| compound | resistivity [μΩ cm], measured |
|---|---|
| Sn (tetragonal, 273 K) | 11 |
| SmBa2Cu3O7 (film, at 48 GHz, oxygen 7-δ, near optimal doping, in the basal plane, 100 K) | 300 |